- CaMg0.7Al0.6Si1.7O6 (C2/c, clinopyroxene, mean from room temperature, along a*): linear thermal expansion coefficient (experimental) 6.7 10⁻⁶/K
- Cu0.676Zn0.324: linear thermal expansion coefficient (experimental) 18 10⁻⁶/K
- GaN (P63mc, wurtzite, along a, 700 to 750 K): linear thermal expansion coefficient (experimental) 6.2 10⁻⁶/K
- Cu3BiO2(SeO3)2Cl (francisite, along c): linear thermal expansion coefficient (experimental) 17 10⁻⁶/K
- MgO (ceramic, 288 to 1273 K): linear thermal expansion coefficient (experimental) 13 10⁻⁶/K
- Co (hexagonal, in the basal plane, 298 K): linear thermal expansion coefficient (experimental) 12 10⁻⁶/K
- Al2TiO5 (298 K): linear thermal expansion coefficient (experimental) 1.4 10⁻⁶/K
- KPb2Br5 (monoclinic, along a): linear thermal expansion coefficient (experimental) 40 10⁻⁶/K
- La0.9Sr0.1Ga0.95Ni0.05O3 (perovskite, may include dilation from oxygen loss, 1073 to 1223 K): linear thermal expansion coefficient (experimental) 16 10⁻⁶/K
- CaO (293 to 1273 K): linear thermal expansion coefficient (experimental) 14 10⁻⁶/K
- VC (290 to 463 K): linear thermal expansion coefficient (experimental) 7.2 10⁻⁶/K
- Y (298 K): linear thermal expansion coefficient (experimental) 12 10⁻⁶/K